Values from experiment

In the laboratory, Au shows a stacking-fault energy of 0.032 J/m².
According to lab measurements, Au (fcc, approximate) has a stacking-fault energy of 0.03 J/m².
In the laboratory, Si (Fd-3m, diamond cubic) shows a stacking-fault energy of 0.058 J/m².
According to lab measurements, Ag0.85Al0.15 has a stacking-fault energy of 0.004 J/m².
In the laboratory, CoSi2 ((001) face, [010](001) slip, 62 degree dislocation, anisotropic elasticity) shows a stacking-fault energy of 0.181 J/m².
In the laboratory, Ni (fcc, commercial-purity 200 nickel) shows a stacking-fault energy of 0.128 J/m².
In the laboratory, Co78Ti22 (Pm-3m, polycrystal, L1_2, superlattice intrinsic stacking fault (SISF)) shows a stacking-fault energy of 0.022 J/m².
In the laboratory, Al (Fm-3m, fcc, intrinsic) shows a stacking-fault energy of 0.166 J/m².
According to lab measurements, Au (fcc) has a stacking-fault energy of 0.03 J/m².
In the laboratory, NiCoFe (powder) shows a stacking-fault energy of 0.0313 J/m².
According to lab measurements, Al has a stacking-fault energy of 0.166 J/m².